Experiments find that Si (film, polysilicon, B-implanted 5e14 cm-2, laser annealed after thermal anneal, grains 25 x 2 um) has a hole mobility of 46 cm²/(V s). Experiment gives Cs3Sb2I9 a hole mobility of 0.14 cm²/(V s). Experiments find that InP (F-43m, 1e+19 carriers per cm³, zincblende, 300 K) has a hole mobility of 28 cm²/(V s). Experiment gives GaN (wurtzite, Mg-doped, low hole concentration) a hole mobility of 15 cm²/(V s).